Measured properties

According to lab measurements, FeOOH (akaganeite (β), second of two doublets, for Fe, 297 K) has a quadrupole splitting of 0.95 mm/s.